[measured] UN (Fm-3m, NaCl type, theoretical (X-ray) density): density = 14.32 g/cm³
[measured] Fe3O4 (inverse spinel): density = 5.2 g/cm³
[measured] MnSi1.7 (300 K): density = 5.18 g/cm³
[measured] NH4Br (cubic, 250 K): density = 2.446 g/cm³
[measured] BaSi: density = 4.433 g/cm³
[measured] Hg2F2: density = 8.7 g/cm³
[measured] Mn7Zn4(AsO4)2(SiO4)2(OH)8 (Cmce, kolicite, calculated from X-ray cell): density = 4.2 g/cm³
[measured] K3Pd(SO3)2HCl2 (Cmc21, orthorhombic): density = 2.69 g/cm³
[measured] CaAl2Si2O8 (feldspar): density = 2.762 g/cm³
[measured] Li0.3V2O5 (β): density = 3.65 g/cm³
[measured] CuFeO2 (R-3m, delafossite, calculated from lattice constants): density = 5.503 g/cm³
[measured] Sn (rolled, 293 K): density = 7.28 g/cm³